Measured properties

formula, source, heat capacity [J/(mol K)]
"Tm (column labelled Cv in source, 298 K)", lab-measured, 27
Re2O7 (298 K), lab-measured, 166.34
"Sb (mean over range, 273 to 373 K)", lab-measured, 25.9
"SiC (F-43m, β)", lab-measured, 23.6